Reported measurements

Task: give the experimental result for CTa0.4Ti0.6 (Fm-3m, B1).
Answer: superconducting temperature 4.8 K